CsH (face-centred cubic) was studied experimentally, and its density equals 3.4 g/cm³.
As measured, Mo (Im-3m, bcc, 293 K) is found to have a density of 10 g/cm³.